Values from experiment

When Bi12SiO20 (at 630 nm, r41, unclamped) is measured, the Pockels coefficient is 5 pm/V.
When Ag3AsS3 (at 632.8 nm, proustite, r13, unclamped) is measured, the Pockels coefficient is 2.8 pm/V.
Researchers measured LiNbO3 (r51, unclamped) and found that its Pockels coefficient is 32 pm/V.
When LiNbO3 (at 633 nm, trigonal, r33, clamped) is measured, the Pockels coefficient is 30.8 pm/V.
Researchers measured LiTaO3 (at 3390 nm, r13) and found that its Pockels coefficient is 4.5 pm/V.
When LiNbO3 (at 633 nm, r42, high frequency (50-86 MHz), magnitude, least accurate) is measured, the Pockels coefficient is 28 pm/V.
Researchers measured ZnTe (at 3410 nm, cubic (-43m), r41) and found that its Pockels coefficient is 4.2 pm/V.
Researchers measured Pb0.92La0.08(Zr0.4Ti0.6)0.98O3 (ceramic, effective r_c = (n3/n1)^3 r33 - r13, unclamped, poled) and found that its Pockels coefficient is 102 pm/V.
When CdS (at 10600 nm, r33) is measured, the Pockels coefficient is 2.75 pm/V.
Researchers measured LiNbO3 (R3c, at 633 nm, r31 (r13), clamped, congruent composition) and found that its Pockels coefficient is 8.6 pm/V.
Researchers measured LiTaO3 (point group 3m, r13, unclamped) and found that its Pockels coefficient is 8 pm/V.
When BaTiO3 (at 546 nm, tetragonal, effective rc = r33 - r13(no/ne)^3, clamped) is measured, the Pockels coefficient is 23 pm/V.